Values from experiment

LiNbO3 (point group 3m) was studied experimentally, and its piezoelectric coefficient d22 equals 21 pC/N.
LiTaO3 was studied experimentally, and its piezoelectric coefficient d22 equals 7.86 pC/N.
As measured, LiNbO3 (adiabatic, about 10 kHz, 293 K) is found to have a piezoelectric coefficient d22 of 20.8 pC/N.
BiB3O6 (α) was studied experimentally, and its piezoelectric coefficient d22 equals 40 pC/N.